Experimental results

Researchers measured Be(OH)2 (behoite (β)) and found that its density is 1.92 g/cm³.

Researchers measured Er(OH)3 and found that its density is 6.09 g/cm³.